Q: What thermal conductivity has been measured for Si0.7Ge0.3 (lattice part, typical solid solution, 300 K)?
A: 10 W/(m K).

Q: What thermal conductivity has been measured for W (773 K)?
A: 125 W/(m K).

Task: give the experimental result for C (diamond, pure crystal, 298 K).
Answer: thermal conductivity 2000 W/(m K)

Q: What thermal conductivity has been measured for Al2O3 (α (sapphire), 298 K)?
A: 40 W/(m K).